- AlSb (F-43m, zincblende, 298.15 K): formation enthalpy (measured) -50.4 kJ/mol
- NaAlSiO4 (nepheline): formation enthalpy (measured) -2110.3 kJ/mol
- CeC2 (298 K): formation enthalpy (measured) -81.6 kJ/mol
- K2S (298 K): formation enthalpy (measured) -365 kJ/mol
- KCaCl3 (orthorhombic, 298 K): formation enthalpy (measured) -1244.3 kJ/mol
- CaAl2Si4O12(H2O)2 (wairakite, monoclinic, well-ordered natural sample, 298 K): formation enthalpy (measured) -6646.7 kJ/mol
- NiO (298 K): formation enthalpy (measured) -240.6 kJ/mol
- SrS (293 K): formation enthalpy (measured) -469 kJ/mol
- MoO2: formation enthalpy (measured) -556 kJ/mol
- Cu3N (298 K): formation enthalpy (measured) 75 kJ/mol
- AlPO4 (298 K): formation enthalpy (measured) -1733.8 kJ/mol
- RbBr (298 K): formation enthalpy (measured) -389.5 kJ/mol